Measurements on CeC2 (I4/mmm, CaC2 type) yield a Néel temperature of 33 K.

Measurements on Tb (antiferromagnetic (helical or modulated) to paramagnetic transition) yield a Néel temperature of 230 K.

Measurements on Cs2NaHoF6 (magnetic transition, possibly partly hyperfine induced) yield a Néel temperature of 0.62 K.

By experiment, one obtains for EuTe (film, epitaxial film about 40 nm thick on Si(100)) a Néel temperature of 10 K.

By experiment, one obtains for Nd2Ir2O7 (Fd-3m, pyrochlore, insulating sample, long-range Ir order) a Néel temperature of 33 K.

By experiment, one obtains for TbSb (Fm-3m, NaCl type, approximate value) a Néel temperature of 15 K.

Measurements on LuVO3 (perovskite) yield a Néel temperature of 107 K.

Measurements on CeB6 yield a Néel temperature of 2.4 K.